Laboratory data

Pd (cF4, for Pd-Pd, 298 K) | measured | bond length 2.751 Å
FeI2 (CdI2 type, for Fe-I) | measured | bond length 2.88 Å